Reported measurements

By experiment, one obtains for FeCl3 a heat of fusion of 10.25 kcal/mol.

Measurements on Mn5Si3 yield a heat of fusion of 41.3 kcal/mol.

By experiment, one obtains for Pb a heat of fusion of 1.21 kcal/mol.

Measurements on Cd3As2 yield a heat of fusion of 29.3 kcal/mol.

By experiment, one obtains for Se (hexagonal) a heat of fusion of 1.5 kcal/mol.

By experiment, one obtains for ICl (α) a heat of fusion of 2.66 kcal/mol.

Measurements on Ni2Si yield a heat of fusion of 12.96 kcal/mol.

Measurements on Na (bcc) yield a heat of fusion of 0.62 kcal/mol.

By experiment, one obtains for NbBr5 a heat of fusion of 6.4 kcal/mol.

By experiment, one obtains for AgNO3 (I) a heat of fusion of 2.76 kcal/mol.

By experiment, one obtains for Re (hcp) a heat of fusion of 7.9 kcal/mol.

By experiment, one obtains for Ar (solid) a heat of fusion of 0.27 kcal/mol.

Measurements on AgBr yield a heat of fusion of 2.28 kcal/mol.

Measurements on AlCl3 yield a heat of fusion of 8.5 kcal/mol.

By experiment, one obtains for Ca2B2O5 a heat of fusion of 24.1 kcal/mol.

Measurements on NiCl2 yield a heat of fusion of 18.1 kcal/mol.

By experiment, one obtains for K2Si4O9 (B) a heat of fusion of 11.7 kcal/mol.

Measurements on B2S3 yield a heat of fusion of 11.5 kcal/mol.

Measurements on PbO yield a heat of fusion of 6.57 kcal/mol.

Measurements on TlBr yield a heat of fusion of 3.61 kcal/mol.

By experiment, one obtains for Er a heat of fusion of 4.757 kcal/mol.

Measurements on K2Si4O9 yield a heat of fusion of 11.7 kcal/mol.

By experiment, one obtains for LiCl a heat of fusion of 4.7 kcal/mol.

Measurements on SmTl3 (Pm-3m, AuCu3 type) yield a heat of fusion of 17.44 kcal/mol.

By experiment, one obtains for ReOF4 a heat of fusion of 3.25 kcal/mol.

Measurements on TeO2 yield a heat of fusion of 6.95 kcal/mol.

Measurements on Si yield a heat of fusion of 11.1 kcal/mol.

By experiment, one obtains for PbBr2 a heat of fusion of 3.65 kcal/mol.

By experiment, one obtains for TaCl5 a heat of fusion of 11.1 kcal/mol.

By experiment, one obtains for Al2O3 a heat of fusion of 25.7 kcal/mol.

Measurements on Na3AlF6 yield a heat of fusion of 27.64 kcal/mol.

Measurements on Fe (δ) yield a heat of fusion of 3.6 kcal/mol.